Laboratory data

Experiment gives Pb3(CO3)2(OH)2 (visible light, approximate average value) a refractive index of 2.

Experiments find that NH4H2PO4 (at 213.856 nm, relative to air, along c, 298 K) has a refractive index of 1.5674.

Experiment gives BeAl2O4 (Pnma, at 589 nm, chrysoberyl, least principal value) a refractive index of 1.7443.

Experiment gives ZnF2 (at 589 nm, in the basal plane) a refractive index of 1.495.

Experiments find that Si (at 1200 nm, 750 K) has a refractive index of 3.6252.

Experiment gives K2Cr2O7 (at 589 nm, α, greatest principal value) a refractive index of 1.8197.

Experiment gives Ca2Nb2O7 (P21, greatest principal value) a refractive index of 2.17.

Experiment gives BeAl2O4 (at 589 nm, chrysoberyl, greatest principal value) a refractive index of 1.741.

Experiments find that Rb4Ce(SO4)4(H2O)2 (at 589 nm, middle principal value) has a refractive index of 1.564.

Experiment gives BiAsO4 (at 589 nm, rooseveltite, monazite type, least principal value) a refractive index of 2.14.

Experiments find that ZnS (at 3000 nm, 293 K) has a refractive index of 2.27.

Experiments find that CsGaOCO3(H2O) (at 589 nm, least principal value) has a refractive index of 1.578.

Experiment gives RbH2AsO4 (at 589 nm, tetragonal, along c) a refractive index of 1.5232.

Experiments find that ZnTe (at 600 nm, 298 K) has a refractive index of 2.9.

Experiment gives CaCO3 (R-3c, at 3000 nm, calcite, relative to air, along c, 293 K) a refractive index of 1.4742.

Experiments find that ZrO2 (at 5135 nm, cubic, yttria-stabilised cubic zirconia, 298 K) has a refractive index of 2.0066.

Experiments find that CaB2Si2O8 (at 589 nm, danburite, mean index) has a refractive index of 1.63.

Experiment gives Na2Al2Si3O10(H2O)2 (at 589 nm, natrolite, mean index) a refractive index of 1.48.

Experiments find that Zr(SO4)2(H2O)4 (at 589 nm, zircosulfate, least principal value) has a refractive index of 1.62.

Experiments find that Na2Al2Si3O10(H2O)2 (at 535 nm, natrolite, greatest principal value) has a refractive index of 1.4918.

Experiment gives Al (at 1000 nm) a refractive index of 1.35.

Experiment gives BaPt(CN)4(H2O)4 (at 589 nm, middle principal value) a refractive index of 1.674.

Experiment gives (UO2)3P2O8(H2O)6 (at 589 nm, phosphuranylite, greatest principal value) a refractive index of 1.72.

Experiments find that LiNbO3 (R3c, at 4000 nm, congruent composition, along c) has a refractive index of 2.0564.